E_g(Ge38Sb8I8) = 1.16 eV. With a band gap of 1.3 eV, elemental iodine (I) is a semiconductor.